[lab-measured] ZnSe (ceramic, at 546.1 nm, 293 K): refractive index = 2.6684
[lab-measured] Co3(AsO4)2(H2O)8 (C2/m, at 589 nm, erythrite, natural mineral, greatest principal value): refractive index = 1.701
[lab-measured] CdGeP2 (at 10600 nm, along c): refractive index = 3.1563
[lab-measured] (NH4)2B10O16(H2O)5 (at 589 nm, larderellite, least principal value): refractive index = 1.509
[lab-measured] SmF2 (at 589 nm): refractive index = 1.636
[lab-measured] Al2SiO4F2 (at 656 nm, topaz, natural crystal, greatest principal value): refractive index = 1.6226
[lab-measured] Fe2O3 (R-3c, at 671 nm, hematite, in the basal plane): refractive index = 3.01
[lab-measured] Ca3(CO3)2Cl2(H2O)6 (at 589 nm, least principal value): refractive index = 1.48
[lab-measured] Al2O3 (R-3c, at 589 nm, corundum, mean of principal indices): refractive index = 1.77
[lab-measured] LiNbO3 (film, epitaxial film sputtered on c-sapphire, wavelength not clearly stated): refractive index = 2.32
[lab-measured] Ga2O3 (C2/m, at 632.8 nm, β, Ti-doped): refractive index = 1.94
[lab-measured] InSb (near the band-gap wavelength): refractive index = 4
[lab-measured] ThO2 (film, at 300 nm): refractive index = 1.95
[lab-measured] RbBr (Fm-3m, at 589 nm, NaCl structure, 298 K): refractive index = 1.5528
[lab-measured] CaB2Si2O8 (at 589 nm, danburite, mean of highest and lowest indices): refractive index = 1.633
[lab-measured] KAl3Si3O10(OH)2 (at 589 nm, muscovite, mean of principal indices): refractive index = 1.585
[lab-measured] Ag (at 4370 nm): refractive index = 4.34
[lab-measured] LuF3 (at 589 nm, only one index listed): refractive index = 1.525
[lab-measured] Li(N2H5)BeF4 (at 644 nm, along c, 298 K): refractive index = 1.4027
[lab-measured] BaCa(CO3)2 (at 589 nm, barytocalcite, least principal value): refractive index = 1.525
[lab-measured] Na4P2O7 (at 589 nm, greatest principal value): refractive index = 1.496
[lab-measured] Ca3Al2(SiO4)3 (Ia-3d, at 589 nm, grossularite garnet, natural gem, hessonite variety): refractive index = 1.74
[lab-measured] Rb (at 488.8 nm): refractive index = 0.134
[lab-measured] ZnS (film, at 500 nm, electron-beam evaporated): refractive index = 2.55
[lab-measured] CaCO3 (calcite, visible light, in the basal plane): refractive index = 1.66
[lab-measured] KAlSi3O8 (at 589 nm, microcline, least principal value): refractive index = 1.518
[lab-measured] ZnO (extrapolated to infinite wavelength): refractive index = 1.922
[lab-measured] ZnTe (zincblende): refractive index = 3
[lab-measured] ZnS (film, within transparency range): refractive index = 2.3
[lab-measured] CaAl2(GeO4)2 (at 589 nm, greatest principal value): refractive index = 1.647
[lab-measured] ZrO2 (P21/c, at 589 nm, baddeleyite, greatest principal value): refractive index = 2.2
[lab-measured] KAlSi2O6 (I41/a, at 589 nm, leucite, tetragonal, greatest principal value): refractive index = 1.509